composition & method & superconducting temperature [K] \\
\hline
PdH (Fm-3m, NaCl type, approximate, H/Pd about 1) & experiment & 9 \\
LiTi2O4 (Fd-3m, spinel) & experiment & 12 \\
Y0.7Ca0.3Ba2Cu2.85Ni0.15O7 (ceramic, nominal composition, oxygen content 7-delta) & experiment & 74 \\
TlCaBa2Cu2O7 (zero resistivity) & experiment & 85 \\
Nb (film, 100 nm sputtered film on MgO) & experiment & 8.7 \\
Bi2Pb0.3Sr2Ca2Cu3O10.0984 (ceramic, Bi-2223, orthorhombic, nominal composition, sample 70% Bi-2223 with Bi-2212, zero resistance not reached) & experiment & 103 \\
HoMo6S8 (Chevrel phase, reentrant, normal again below 0.6 K) & experiment & 2 \\
Hg (rhombohedral) & experiment & 4.1 \\
Ti0.5V0.5 (polycrystal, β, as-cast) & experiment & 7.8 \\
U6Ni & experiment & 0.33 \\
YBa2Cu3O7 (ceramic, fully oxygenated, slightly overdoped) & experiment & 92 \\
HoNi2B2C (body-centred tetragonal) & experiment & 8.5 \\
La (fcc β) & experiment & 6.3 \\
Re3V (D8_b) & experiment & 6.3 \\
YBa2Cu3O7 (zero resistance; oxygen content 7-x) & experiment & 92 \\
Be22W (cubic, Be22Re type) & experiment & 4.1 \\
Nb0.94O0.06 & experiment & 9 \\
RbCs2C60 & experiment & 33 \\
RhBi3 (β, orthorhombic) & experiment & 3.2 \\
NbN (nitrided wire) & experiment & 16 \\
NbC0.87 (quenched from 1600 K, approximate) & experiment & 4 \\
Nb0.502N0.498 (nitrided wire) & experiment & 16 \\
YBa2Cu3O7 (nominal O7-δ) & experiment & 93 \\
Ta0.335Nb0.335Hf0.11Sc0.074Cr0.036Ti0.11 (Im-3m, bcc) & experiment & 7.4 \\